Measured properties

Pr0.5Sr0.5MnO3 (I4/mcm, ferromagnetic metal to paramagnetic transition; antiferromagnetic below 140 K) | lab-measured | Curie temperature 254 K
Co0.8Fe1.2P (approximate) | lab-measured | Curie temperature 453 K
Ni50.0Mn36.5Sn13.5 (polycrystal, austenite, as-quenched ribbon, austenite phase) | lab-measured | Curie temperature 312 K
MnSi (P213, film, B20, on Si(100), flash-lamp annealed; enhanced versus bulk) | lab-measured | Curie temperature 43 K
La(Fe0.88Si0.12)13H1.0 (first-order transition without structural change) | lab-measured | Curie temperature 274 K
FePd2Pt (approximate) | lab-measured | Curie temperature 360 K
MnGaGe (P4/nmm, Cu2Sb type) | lab-measured | Curie temperature 453 K
La0.7Ba0.2Na0.1MnO3 | lab-measured | Curie temperature 313 K
Co (crystal structure changes at 700 K) | lab-measured | Curie temperature 1390 K
Co (cubic) | lab-measured | Curie temperature 1394 K
Ba3Fe2ReO9 (hexagonal perovskite, ferrimagnetic) | lab-measured | Curie temperature 243 K
ErCo9Si2 | lab-measured | Curie temperature 415 K
PrKMnMoO6 (P222, powder, orthorhombic double perovskite, ferromagnetic behaviour at and below this temperature) | lab-measured | Curie temperature 80 K
GdTiO3 (ferrimagnetic) | lab-measured | Curie temperature 34 K
Y2Co6.8Fe10.2 | lab-measured | Curie temperature 915 K
BiMn0.9Fe0.1O3 (monoclinic phase II) | lab-measured | Curie temperature 98 K